Researchers measured RhSb3 (Im-3, skutterudite, for Rh-Sb) and found that its bond length is 2.621 Å.
Researchers measured CsReO4 (Pnma, for Re-O, 297 K) and found that its bond length is 1.714 Å.
Researchers measured GdFe2 (Laves phase, for Gd-Gd) and found that its bond length is 3.18 Å.
When MgAl3BSiO9 (Pnma, grandidierite, mean over BO3 triangle, for B-O, 298 K) is measured, the bond length is 1.3656 Å.
Researchers measured MgTiO3 (R-3, geikielite, for Mg-O) and found that its bond length is 2.047 Å.
When CaCO3 (R-3c, calcite type, for C-O) is measured, the bond length is 1.29 Å.
When CoF2 (for Co-F) is measured, the bond length is 2.04 Å.
When Gd (Im-3m, bcc, phase above 1262 C, structure assignment uncertain, for Gd-Gd) is measured, the bond length is 3.52 Å.
When Na4FeO4 (average Fe-O distance, for Fe-O) is measured, the bond length is 1.804 Å.
When Pd84Si16 (amorphous, mean distance from partial pair distribution, for Si-Pd) is measured, the bond length is 2.4 Å.
When Ca2Mg5Si8O22(OH)2 (tremolite, mean, 8-coordinated M4 site, for Ca-O) is measured, the bond length is 2.506 Å.
Researchers measured Ce (P63/mmc, hcp, for Ce-Ce) and found that its bond length is 3.63 Å.
When IrAs2 (P21/c, arsenopyrite type, shorter, bonding metal-metal distance, for Ir-Ir, 298 K) is measured, the bond length is 2.86 Å.
When ThSiO4 (I41/amd, thorite (zircon type), four equatorial oxygens, for Th-O) is measured, the bond length is 2.37 Å.
When CaMoO4 (scheelite, for Mo-O) is measured, the bond length is 1.75 Å.
When H2O (ice Ih, hydrogen-bonded O-O distance, for O-O, along c, 123 K) is measured, the bond length is 2.751 Å.
When K2S2 (P-62m, Na2O2 type, for S-S) is measured, the bond length is 2.13 Å.
Researchers measured HCl (Fm-3m, β, face-centred cubic, deuterated (DCl), for D-Cl, 118.5 K) and found that its bond length is 1.17 Å.
Researchers measured BaUO4 (for U-O) and found that its bond length is 1.9 Å.
Researchers measured Mg5(SiO4)2F1.3(OH)0.7 (P21/c, chondrodite, shortest, Mg(3)-O(2), for Mg-O) and found that its bond length is 1.995 Å.
When TaSe2 (CdX2 type (layered), for Ta-Se) is measured, the bond length is 2.59 Å.
When ReB2 (for Re-B) is measured, the bond length is 2.24 Å.
When MnSe (Fm-3m, NaCl type, for Mn-Se) is measured, the bond length is 2.72 Å.
When Cu3AsS4 (Pmn21, enargite, shortest of the Cu-S distances, for Cu-S) is measured, the bond length is 2.267 Å.
When Cr2S3 (for Cr-S) is measured, the bond length is 2.4 Å.
When Pd3(PS4)2 (P-3m1, trigonal, three bonds to bridging S, for P-S) is measured, the bond length is 2.1 Å.
Researchers measured Fe0.5Ni0.5Sb3 (Im-3, skutterudite, for (Fe,Ni)-Sb, 298 K) and found that its bond length is 2.54 Å.
Researchers measured Li4GeO4 (mean over LiO4 tetrahedron, first Li site, for Li-O) and found that its bond length is 1.93 Å.
When PdSb2 (pyrite type, for Pd-Sb, 298 K) is measured, the bond length is 2.671 Å.
Researchers measured Ti (P63/mmc, hexagonal, shorter of two neighbour distances, for Ti-Ti) and found that its bond length is 2.9 Å.
Researchers measured Na2UF8 (I4/mmm, preliminary result, for U-F) and found that its bond length is 2.29 Å.
When MgFe(SO4)2(OH)(H2O)7 (botryogen, mean over Fe(1)O6 octahedron, for Fe-O) is measured, the bond length is 2.002 Å.